formula	bond length (measured) [Å]
NiF2 (P42/mnm, rutile, four equatorial bonds of octahedron, for Ni-F)	2.022
Pm2O3 (for Pm-O)	2.36
SrBiO3 (shortest bond, larger BiO6 site, for Bi-O)	2.281
Al2SiO5 (kyanite, mean, octahedral Al4 site, for Al-O)	1.896
Sb (R-3m, rhombohedral, for Sb-Sb, 298 K)	2.904
Ag (for Ag-Ag)	2.883
La2CuO4 (orthorhombic, in-plane O(1) site, for Cu-O)	1.907
Zn(OH)2 (tetrahedral metal coordination, for Zn-O)	1.956
NH4NO3 (Pnma, III, for N-O)	1.28
EuO (Fm-3m, NaCl type (B1), for Eu-O)	2.57
(NH4)(HSO4)(H2SO4) (mean S-OH, protonated O, H2SO4 tetrahedra, for S-O)	1.531
RaF2 (CaF2 type, for Ra-F)	2.757
FeH2P3O10 (acidic O-H, second of two hydrogen bonds, for O-H)	0.85
NaV2O5 (V1-O2 bond, for V-O)	1.8
I (for I-I)	2.71
Zn (cph, for Zn-Zn)	2.66
BiOI (P4/nmm, PbFCl type, for Bi-O)	2.33
MnO (Fm-3m, NaCl type, nearest cation-cation distance, for Mn-Mn)	3.14
PbO2 (rutile type, the other two bonds of the octahedron, for Pb-O)	2.154
Al2O3 (sixfold-coordinated Al, for Al-O)	1.9
MoF5 (average terminal Mo-F in tetramer, for Mo-F)	1.78
MnCl2(N2H4)2 (for Mn-N)	2.266
Pm (to 6 neighbours in same close-packed layer, for Pm-Pm, 298 K)	3.65
AgO (monoclinic, Ag(III)-O, square planar bonds, for Ag-O)	2.03
ZnSe (zincblende, bulk crystal value, for Zn-Se)	2.455
SiO2 (amorphous, first peak of radial distribution function, for Si-O)	1.62
C60 (fcc, bond shared by two hexagons, for C-C)	1.4
SiO2 (P42/mnm, stishovite, four shorter bonds of SiO6 octahedron, for Si-O)	1.76
Gd9.33(SiO4)6O2 (apatite, mean over 9-coordinated Gd site, for Gd-O)	2.53
Ca4Al2(OH)12SO4(H2O)6 (R-3, Al-OH, six equal, for Al-O)	1.91
Bi2S3 (bismuthinite, shortest Bi-S distance, for Bi-S)	2.54
CaMnSi2O6 (mean metal-anion distance, for Mn-O)	2.22